NiAl
Forbidden gap: 0 eV

LaNi12B6
Forbidden gap: 0 eV